## Sn0.89Pb0.11Se (total, p-type, 300 K)
Lab-measured results
thermal conductivity: 1.4 W/(m K)

## Al2O3 (sapphire, 298 K)
Lab-measured results
thermal conductivity: 41.7 W/(m K)

## Th (673 K)
Lab-measured results
thermal conductivity: 56.37 W/(m K)

## Cu0.706Zn0.294 (293 K)
Lab-measured results
thermal conductivity: 130 W/(m K)

## Ti (α (hcp), 300 K)
Lab-measured results
thermal conductivity: 22 W/(m K)

## Y (hexagonal)
Lab-measured results
thermal conductivity: 17 W/(m K)

## SiO2 (amorphous, film, evaporated, low density 1810 kg/m3, 298 K)
Lab-measured results
thermal conductivity: 0.69 W/(m K)

## Al2O3 (ceramic, α, 99.5% alumina, commercial sintered ceramic, 293 K)
Lab-measured results
thermal conductivity: 36 W/(m K)

## MgAl2O4 (Fd-3m, spinel, 298 K)
Lab-measured results
thermal conductivity: 26 W/(m K)

## Ge (273 K)
Lab-measured results
thermal conductivity: 70 W/(m K)

## MgSiO3 (enstatite, 293 K)
Lab-measured results
thermal conductivity: 4.34 W/(m K)

## GaP (polycrystal, 300 K)
Lab-measured results
thermal conductivity: 54.4 W/(m K)

## Nb (Im-3m, bcc, 773 K)
Lab-measured results
thermal conductivity: 63.2 W/(m K)

## Fe (α)
Lab-measured results
thermal conductivity: 78 W/(m K)

## ZnO (ceramic, 473 K)
Lab-measured results
thermal conductivity: 17 W/(m K)

## Zn (hcp)
Lab-measured results
thermal conductivity: 112.2 W/(m K)